Reported measurements

[experimental] PbO (at 671 nm, massicot, middle principal value): refractive index = 2.61